Measured properties

I (molecular, to monatomic body-centred orthorhombic, approximate) by measurement -> transition pressure 210 kbar
NaCl (6-coordinate, to 8-coordinate structure) by measurement -> transition pressure 300 kbar
CdTe (F-43m, sphalerite, to rocksalt structure) by measurement -> transition pressure 30 kbar
CoSiO3 (pyroxene, disproportionation to A2BO4 spinel + stishovite, approximate, 1273 K) by measurement -> transition pressure 100 kbar
RbCl (face-centered cubic (rocksalt), to body-centered cubic (CsCl-type) structure) by measurement -> transition pressure 5.5 kbar
PbF2 (Fm-3m, fluorite, to orthorhombic alpha-PbCl2 structure, 298 K) by measurement -> transition pressure 4 kbar
SmS (Fm-3m, rock salt, to metallic state, same rock-salt lattice, on loading, 298 K) by measurement -> transition pressure 6.5 kbar
CeAs (Fm-3m, NaCl type (B1), to CsCl type (B2)) by measurement -> transition pressure 140 kbar
MnF2 (P42/mnm, rutile, to CaF2 type, 773 K) by measurement -> transition pressure 14 kbar
SmS (divalent Sm2+ state, to mixed-valent state, discontinuous) by measurement -> transition pressure 6 kbar
Cs (Fm-3m, fcc, to second cubic close-packed phase, s-d electronic transition) by measurement -> transition pressure 40 kbar
InTe (TlSe type, to NaCl structure) by measurement -> transition pressure 32 kbar
CeP (Fm-3m, B1, to B1 with delocalized f electrons (isostructural)) by measurement -> transition pressure 55 kbar
MgGeO3 (orthopyroxene, to ilmenite structure, 973 K) by measurement -> transition pressure 28 kbar
InP (to metallic phase, n-type, increasing pressure, 298 K) by measurement -> transition pressure 104 kbar
PbS (first transition, to intermediate high-pressure phase) by measurement -> transition pressure 25 kbar
Fe (shock-induced, T is initial temperature, 1158 K) by measurement -> transition pressure 19 kbar
Bi (I, to phase II; pressure-scale fixed point) by measurement -> transition pressure 26 kbar
ReO3 (Pm-3m, cubic, A-site-empty perovskite type, to 2a x 2a x 2a supercell with rotated ReO6 octahedra, continuous) by measurement -> transition pressure 5 kbar
Yb (Fm-3m, ccp, to bcc, 298 K) by measurement -> transition pressure 40 kbar
ZnS (to NaCl (B1) structure) by measurement -> transition pressure 150 kbar
SmS (isostructural, semiconductor to metallic phase) by measurement -> transition pressure 6.5 kbar
Cs (to fcc Cs II) by measurement -> transition pressure 24 kbar
Yb (Fm-3m, A1 (fcc), to A2 (bcc), 298 K) by measurement -> transition pressure 40 kbar
AgBr (298 K) by measurement -> transition pressure 84 kbar
H2O (ice V, to ice VI, 273.31 K) by measurement -> transition pressure 6.3 kbar
ZnSe (on increasing pressure) by measurement -> transition pressure 139 kbar
KCl by measurement -> transition pressure 20 kbar
HgTe (F-43m, zincblende, to hexagonal cinnabar structure, approximate) by measurement -> transition pressure 13 kbar
Ce (Fm-3m, fcc, to collapsed fcc, approximate, 298 K) by measurement -> transition pressure 7 kbar
GaP (to metallic phase; pressure-scale fixed point) by measurement -> transition pressure 220 kbar
Se (to metallic state, discontinuous resistance drop) by measurement -> transition pressure 128 kbar